Laboratory data

P4O10 (298.15 K) was studied experimentally, and its heat capacity equals 215.6 J/(mol K).

As measured, Gd (hexagonal close-packed, 273 K) is found to have a heat capacity of 46.8 J/(mol K).